Values from experiment

composition, source, density [g/cm³]
"BaTiSi3O9 (benitoite, from specific gravity)", measured, 3.64